CuBr2 (2p3/2, for Cu) | experimental | core-level binding energy 933.3 eV
Bi2WO6 (powder, orthorhombic, 4f5/2, for Bi) | experimental | core-level binding energy 164.4 eV
Mo0.8Re0.2S2 (2p3/2, S unconnected to any Re atom, for S) | experimental | core-level binding energy 162.3 eV
Li2O (Li 1s, for Li) | experimental | core-level binding energy 53.7 eV
Gd (3d3/2, for Gd) | experimental | core-level binding energy 1221.9 eV
SnS (S 2p3/2, surface-cleaned, for S) | experimental | core-level binding energy 161.07 eV
Li (1s, relative to Fermi level, for Li) | experimental | core-level binding energy 54.7 eV
Ni (2p3/2, bulk metal, for Ni) | experimental | core-level binding energy 852.9 eV
CdSe0.65Te0.35 (3d5/2, for Cd) | experimental | core-level binding energy 404.9 eV
C3N4 (powder, graphitic, C 1s, sp2 carbon in N=C-N, for C, 298 K) | experimental | core-level binding energy 288.4 eV
Bi2WO6 (powder, orthorhombic, 4f7/2, for Bi) | experimental | core-level binding energy 158.9 eV
Mn (2p3/2, for Mn) | experimental | core-level binding energy 638.89 eV
TlBa2CaCu2O7 (3d3/2, for Ba) | experimental | core-level binding energy 794 eV
Yb2(SO4)3(H2O)8 (4f, ionization energy from vacuum level, lower-energy peak, for Yb) | experimental | core-level binding energy 14.6 eV
TiB2 (film, B 1s, formed in surface of annealed B-implanted Ni-Ti alloy, for B) | experimental | core-level binding energy 187.5 eV
CuAl0.999Eu0.001O2 (delafossite, Cu 2p3/2, C 1s at 284.6 eV, electrospun fibres, for Cu) | experimental | core-level binding energy 933.4 eV
CuInS2 (powder, 2p1/2, for S) | experimental | core-level binding energy 163.05 eV
Zn0.9Co0.1O (film, Co 2p3/2, nominal composition, sputtered at 60 W, C 1s at 285 eV, for Co) | experimental | core-level binding energy 781.77 eV
Re (4f7/2, for Re) | experimental | core-level binding energy 41 eV
FeSO4 (1s, in transfer film on steel, for O) | experimental | core-level binding energy 532.4 eV
SiC (amorphous, film, C 1s, C-Si component, polished surface, for C) | experimental | core-level binding energy 283.4 eV
CeO2 (film, 3d3/2, middle component of multiplet, C 1s at 284.6 eV, for Ce) | experimental | core-level binding energy 907.2 eV
Yb (4d, for Yb) | experimental | core-level binding energy 182.4 eV
K4W(CN)8 (3d5/2, for W) | experimental | core-level binding energy 1807.5 eV
Tl (O4 (5d3/2), for Tl) | experimental | core-level binding energy 16 eV
Fe2O3 (O 1s, component peak on worn CrMoN film surface, for O) | experimental | core-level binding energy 529.7 eV
La (4p3/2, for La) | experimental | core-level binding energy 195 eV
Cu (3p, for Cu) | experimental | core-level binding energy 75.13 eV
Pb (4f5/2, for Pb) | experimental | core-level binding energy 141.6 eV
CrCl3(H2O)6 (3p, for Cr) | experimental | core-level binding energy 45.4 eV
Na (2s, for Na) | experimental | core-level binding energy 63.6 eV
Li2C2 (C 1s, for C) | experimental | core-level binding energy 283 eV